The accepted value for the forbidden gap of CsZnGdTe3 is 2.12 eV.

Gadolinium monotelluride is a metallic conductor, and has no forbidden gap.